Experimental results

Researchers measured Tc (standard sublimation enthalpy) and found that its cohesive energy is 6.6 eV per atom.
When Np (orthorhombic) is measured, the cohesive energy is 4.73 eV per atom.
When PbI2 is measured, the cohesive energy is 2.02 eV per atom.
Researchers measured S (heat of sublimation at 298 K, 298 K) and found that its cohesive energy is 2.88 eV per atom.
Researchers measured I (standard enthalpy of atomisation, not 0 K energy) and found that its cohesive energy is 1.114 eV per atom.
When Br (solid, at 0 K or melting point, unclear) is measured, the cohesive energy is 1.22 eV per atom.
When TiO2 is measured, the cohesive energy is 6.62 eV per atom.
Researchers measured FeO (cubic, 0 K) and found that its cohesive energy is 4.8079 eV per atom.